## Si (L2 (2p1/2) level, relative to Fermi level, for Si)
Experimental results
core-level binding energy: 100 eV

## Tc (3s, for Tc)
Experimental results
core-level binding energy: 544 eV